compound, source, superconducting temperature [K]
LaOs4Sb12, measured, 0.74